CuO (atomisation enthalpy at 298 K, 298.15 K) | lab-measured | cohesive energy 745 kJ/mol